Values from experiment

Cr (bcc, spin density wave) | experimental | magnetic order antiferromagnetic
FePd3 (Fm-3m, disordered fcc, atomically disordered) | experimental | magnetic order ferromagnetic
UNiSi2 (CeNiSi2 type) | experimental | magnetic order ferromagnetic
ThMn2Ge2 (Mn moments) | experimental | magnetic order antiferromagnetic